composition	superconducting temperature (experimental) [K]
NbBe2	2.15
FeSe (slightly Se-deficient FeSe1-x, approximate value)	8
C8K (stage 1 graphite intercalation compound, approximate value)	0.15
Mo (Im-3m, bcc, W type)	0.9
Tc	7.82
N0.99Ti	4.35
GeNb2	1.9
MoC0.75 (Fm-3m, B1, rapidly quenched from the melt)	14.3